SrTlP3O9(H2O)4 by measurement -> unit cell a = 9.106 Å, b = 15.296 Å, c = 8.272 Å
ZnS (film, cubic) by measurement -> unit cell a = 5.42 Å
Ti2InC by measurement -> unit cell c = 14.06 Å
AlPO4 (orthorhombic (pseudotetragonal)) by measurement -> unit cell a = 7.099 Å
Zr (P63/mmc, α (A3, hP2), 298 K) by measurement -> unit cell a = 3.232 Å, c = 5.148 Å
Ca5(SiO4)2(SO4) (orthorhombic, axis setting with a = 1018 pm) by measurement -> unit cell b = 15.408 Å
IrAs3 (Im-3, skutterudite, 298 K) by measurement -> unit cell a = 8.467 Å
KO3 (I4/mcm, body-centred tetragonal) by measurement -> unit cell a = 8.597 Å, c = 7.08 Å
BaAl1.5ErSi2.5O1.5N5.5 (hexagonal) by measurement -> unit cell a = 6.103 Å, c = 9.943 Å
BP ((100) face) by measurement -> unit cell a = 4.539 Å
Ca10Si18O46(H2O)18 (okenite) by measurement -> unit cell a = 9.69 Å, b = 7.28 Å, c = 22.02 Å
CrSi (ε cP8) by measurement -> unit cell a = 4.61 Å